Laboratory data

According to lab measurements, Si0.685Ge0.3C0.015 (film, epitaxial layer on Si, with Si) has a size of the valence band offset of 170 meV.